Experiments find that Ti3SiC2 (P63/mmc, ceramic, 312 MAX phase, 298 K) has a resistivity of 22 μΩ cm.

Experiment gives Fe (300 K) a resistivity of 9.5 μΩ cm.